{"formula": "Fe (polycrystal, bcc, for Au)", "source": "experimental", "activation energy of diffusion [eV]": 2.7}
{"formula": "Fe (α, for N)", "source": "experimental", "activation energy of diffusion [eV]": 0.71}